Laboratory data

EuCu2P2 (I4/mmm, powder, ThCr2Si2 type, about 13% Cu deficient, 298 K) by measurement -> unit cell a = 4.115 Å, c = 9.593 Å